## Fe2O3 (R-3c, powder, hematite, relative to alpha-Fe; hematite in coal coke, sample L02, for Fe, 298 K)
Experimental results
isomer shift: 0.368 mm/s

## Ni21Sn2B6 (tau boride, relative to Ni21Sn2B6 (Sn119) source, for Sn, 80 K)
Experimental results
isomer shift: -0.003 mm/s

## CsF (relative to BaAl4, converted from 133Ba/CaF2 reference via CsCl, for Cs, 4.2 K)
Experimental results
isomer shift: -0.26 mm/s

## Mg0.95Fe0.05SiO3 (perovskite, against Fe metal; 12-coordinated Fe2+; quenched from 25 GPa, for Fe, 298 K)
Experimental results
isomer shift: 1.12 mm/s

## EuFeO3 (against Eu2O3, for Eu, 298 K)
Experimental results
isomer shift: -0.32 mm/s

## UTeO5 (against Cu(I) source at 80 K, for Te, 80 K)
Experimental results
isomer shift: 0.63 mm/s

## Fe2O3 (R-3c, hematite, relative to iron foil; weathering product on pyrite, for Fe)
Experimental results
isomer shift: 0.367 mm/s

## Na2H4TeO6 (against 125I/Cu, for Te)
Experimental results
isomer shift: -1.12 mm/s

## EuCl3(H2O)6 (151Eu 21.6 keV, against 151Sm in Sm2O3 source at room temperature, for Eu, 298 K)
Experimental results
isomer shift: -0.31 mm/s

## PrCo3FeB (2c site, relative to RhFe, for Fe, 298 K)
Experimental results
isomer shift: -0.194 mm/s

## H2IrCl6 (193Ir 73 keV line, against 193Os/Os source, for Ir, 4.2 K)
Experimental results
isomer shift: -1.471 mm/s

## SnO (α, relative to BaSnO3, bulk sample, for Sn, 295 K)
Experimental results
isomer shift: 2.67 mm/s